composition, source, saturation moment per atom [μB]
Th6Mn23H30, measured, 0.314
"Nd0.5Gd1.5Fe16Co (R-3m, powder, Th2Zn17 type, 300 K)", measured, 1.477
Fe16N2 (α'' tetragonal), measured, 2.09
EuO (possibly Eu2+ deficient), measured, 3.4
"In1.96Cr0.04O3 (film, dilute magnetic oxide film, printed per 3d dopant ion)", measured, 0.012
"Co2VO4 (Fd-3m, spinel, 4.2 K)", measured, 0.03
HoAl1.76Ni0.24, measured, 2.95
"Sm3Ni7B2 (P6/mmm, at 1.8 T, 4.2 K)", measured, 0.045
Gd2Co7, measured, 0.267
"La0.79Ca0.21MnO3 (ceramic, at 4000 Oe, 5 K)", measured, 0.742
"GdNi2 (Fd-3m, MgCu2 type)", measured, 2.23
Fe0.7Co0.3, measured, 2.5
"TbAl2 (Fd-3m, C15)", measured, 2.7
"CoPt (P4/mmm, CuAu type, ordered state, 0 K)", measured, 1
Fe0.96Os0.04 (0 K), measured, 2.15
Dy, measured, 10